Values from experiment

[measured] NaH3(SeO3)2 (P21/c, monoclinic, along normal to c in (010) plane, 213 K): linear thermal expansion coefficient = 8 10⁻⁶/K
[measured] Y2W3O12 (average linear, anisotropic material, 15 to 1373 K): linear thermal expansion coefficient = -7 10⁻⁶/K
[measured] SiO2 (amorphous, 293 to 473 K): linear thermal expansion coefficient = 0.56 10⁻⁶/K
[measured] Pb (typical value): linear thermal expansion coefficient = 29 10⁻⁶/K